Q: What extinction coefficient has been measured for TiO2 (I41/amd, film, at 266 nm, anatase, reactive sputter deposited, 298 K)?
A: 1.8.

Task: give the experimental result for Sr (at 589 nm).
Answer: extinction coefficient 2.13

Task: give the experimental result for VO2 (P42/mnm, film, at 1500 nm, rutile, metallic phase, CVD at 525 °C, 0.2 L/min O2, 338 K).
Answer: extinction coefficient 1.933

Q: What extinction coefficient has been measured for InSb (at 124 nm)?
A: 0.88.

Q: What extinction coefficient has been measured for Au (at 58.4 nm)?
A: 0.71.

Q: What extinction coefficient has been measured for Ta (at 472 nm, bulk)?
A: 2.96.

Q: What extinction coefficient has been measured for Pt (at 257 nm, electrolytic)?
A: 1.93.

Q: What extinction coefficient has been measured for Al2O3 (at 76.2 nm)?
A: 0.92.

Task: give the experimental result for Pd (film, at 546.1 nm, evaporated).
Answer: extinction coefficient 2.7

Task: give the experimental result for TiSi2 (at 399.9 nm, C54, along b).
Answer: extinction coefficient 2.28

Task: give the experimental result for Ba (at 488 nm).
Answer: extinction coefficient 2

Task: give the experimental result for Al2O3 (at 58.4 nm).
Answer: extinction coefficient 0.56

Q: What extinction coefficient has been measured for NbSi2 (P6222, at 400 nm, C40, along c)?
A: 2.751.

Q: What extinction coefficient has been measured for Ge (at 476.8 nm)?
A: 2.309.

Task: give the experimental result for Pt (at 441 nm, electrolytic).
Answer: extinction coefficient 3.16

Task: give the experimental result for Ca (at 488 nm).
Answer: extinction coefficient 1.97

Q: What extinction coefficient has been measured for Ag (film, at 301 nm)?
A: 0.964.

Task: give the experimental result for U (at 488 nm).
Answer: extinction coefficient 3.5

Q: What extinction coefficient has been measured for HfO2 (P21/c, film, at 630 nm, monoclinic, sputtered 180 min, 780 nm thick, includes grain scattering)?
A: 0.01.

Q: What extinction coefficient has been measured for Zn (at 640 nm, along c)?
A: 3.9974.

Task: give the experimental result for Sb (film, at 195 nm, evaporated).
Answer: extinction coefficient 1.2728

Task: give the experimental result for Ag (at 9920 nm, 298 K).
Answer: extinction coefficient 53.7

Q: What extinction coefficient has been measured for Si (Fd-3m, at 413 nm, diamond cubic)?
A: 0.269.

Q: What extinction coefficient has been measured for Pd2Si (at 1549.8 nm, hexagonal, along c)?
A: 5.402.

Q: What extinction coefficient has been measured for Ag (at 395 nm, bulk sample)?
A: 1.91.

Task: give the experimental result for Cr (at 444 nm).
Answer: extinction coefficient 4.44

Task: give the experimental result for Al (film, at 436 nm, vacuum-evaporated, 1961 high-purity film).
Answer: extinction coefficient 4.84

Task: give the experimental result for Au (film, at 550 nm).
Answer: extinction coefficient 2.3

Task: give the experimental result for Te (at 633 nm, in the basal plane).
Answer: extinction coefficient 2.55

Task: give the experimental result for Si (Fd-3m, at 600 nm, diamond, 300 K).
Answer: extinction coefficient 0.018

Task: give the experimental result for MgF2 (at 60 nm, in the basal plane).
Answer: extinction coefficient 0.607

Q: What extinction coefficient has been measured for NH4NO3 (at 3333 nm, solid)?
A: 0.08.